{"formula": "Al70Ni15Co15 (decagonal quasicrystal, along c, 298 K)", "source": "experimental", "thermal conductivity [W/(m K)]": 15}
{"formula": "AgCl (smoothed by polynomial fit in temperature, 298 K)", "source": "experimental", "thermal conductivity [W/(m K)]": 1.134}
{"formula": "KAlSi3O8 (powder, adularia, bulk mineral average, from water-saturated powder)", "source": "experimental", "thermal conductivity [W/(m K)]": 2.05}
{"formula": "C (Fd-3m, diamond)", "source": "experimental", "thermal conductivity [W/(m K)]": 2000}
{"formula": "N2 (solid, 10 K)", "source": "experimental", "thermal conductivity [W/(m K)]": 1.45}
{"formula": "(Ni0.08Co0.92)4Sb12 (polycrystal, nanograined, chemically synthesised and hot-pressed, 298 K)", "source": "experimental", "thermal conductivity [W/(m K)]": 5}
{"formula": "Ni", "source": "experimental", "thermal conductivity [W/(m K)]": 99}
{"formula": "Ti3Si0.5Ge0.5C2 (lattice part, 298 K)", "source": "experimental", "thermal conductivity [W/(m K)]": 1}